compound & method & optical gap [eV] \\
\hline
AgBiS2 (film, direct allowed transition, nanocrystalline as-deposited film, photoconductivity spectral response) & experiment & 1.18 \\
H2Ti4O9 (powder, layered host) & experiment & 3.54 \\
TaON (powder, β, analysed composition TaO1.24N0.84) & experiment & 2.49 \\
ZnO (film, Ga-doped (2% Ga2O3 target), sputtered at 100 C, optical transmittance) & experiment & 3.02 \\